Q: What optical gap has been measured for V2O5 (Pmmn, film, orthorhombic, direct forbidden, exponent 3/2 extrapolation, optical absorption)?
A: 2.36 eV.

Q: What optical gap has been measured for Bi2MoO6 (powder, with oxygen vacancies, hollow microspheres)?
A: 2.5 eV.

Q: What optical gap has been measured for NiO (film, 20 nm thick, DC sputtered at 16.67% O2, annealed in O2 at 300 °C, UV-Vis-NIR spectrophotometry, 298 K)?
A: 3.97 eV.

Task: give the experimental result for ZnO (film, direct, E perpendicular to c, strained A-plane layer on sapphire grown at 450 C, polarized optical absorption, in the basal plane).
Answer: optical gap 3.32 eV

Q: What optical gap has been measured for Cu2ZnSnSe4 (film, solar cell absorber, 298 K)?
A: 1.0 eV.

Q: What optical gap has been measured for Ca0.333Na0.667V2O4 (Pnma, polycrystal, CaFe2O4 type, insulating state below metal-insulator transition, optical conductivity, 8 K)?
A: 0.08 eV.

Q: What optical gap has been measured for Mg0.01Zn0.99O (film, wurtzite, direct, MOCVD film on sapphire, transmittance)?
A: 3.4 eV.

Q: What optical gap has been measured for Cu2ZnSnSe4 (I-4, powder, kesterite, least off-stoichiometric end of Cu-poor/Zn-rich series, diffuse reflectance)?
A: 0.88 eV.

Q: What optical gap has been measured for In2Se3 (film, α, spectral transmittance)?
A: 1.47 eV.

Task: give the experimental result for ZnAs2 (monoclinic, E parallel to c, p-type, optical absorption, along c, 297 K).
Answer: optical gap 0.9 eV

Task: give the experimental result for Si0.9H0.1 (amorphous, film, undoped a-Si:H, about 10% hydrogen, constant background absorption subtracted, Tauc plot).
Answer: optical gap 1.64 eV

Task: give the experimental result for SnO2 (film, sputtered in 2% O2/Ar, unheated substrate, Tauc plot).
Answer: optical gap 3.8 eV

Q: What optical gap has been measured for Si (amorphous, film, solar-cell amorphous silicon, typically hydrogenated (a-Si:H))?
A: 1.7 eV.

Task: give the experimental result for LiF (onset of absorption, transparency limit).
Answer: optical gap 11.9 eV

Q: What optical gap has been measured for NiO (bulk value)?
A: 3.95 eV.

Task: give the experimental result for SrTiO3.
Answer: optical gap 3.3 eV

Task: give the experimental result for Tb2O3 (Ia-3, film, C-form, UV absorption edge, 298 K).
Answer: optical gap 4.77 eV

Q: What optical gap has been measured for ZnO (film, 2.7e+20 carriers per cm³, Al-doped, sputtered from ZnO + 1 wt% Al2O3 target, no F2, Tauc plot)?
A: 3.66 eV.

Q: What optical gap has been measured for ZnSe (F-43m, film, zincblende, 400 nm thick, nanocrystalline, chemical bath deposited, optical absorption)?
A: 3.14 eV.

Q: What optical gap has been measured for ZnO (film, undoped, spray pyrolysis film)?
A: 3.47 eV.

Task: give the experimental result for ZrTiO4 (film).
Answer: optical gap 3.72 eV

Task: give the experimental result for SnS (film, direct, 5% Cu-doped, pulsed laser deposited).
Answer: optical gap 2.23 eV

Task: give the experimental result for RuPAs (powder, approximate, sintered powder, diffuse reflectance, 298 K).
Answer: optical gap 0.8 eV

Q: What optical gap has been measured for As2Te3 (C2/m, polycrystal, monoclinic, optical absorption, 300 K)?
A: 1.0 eV.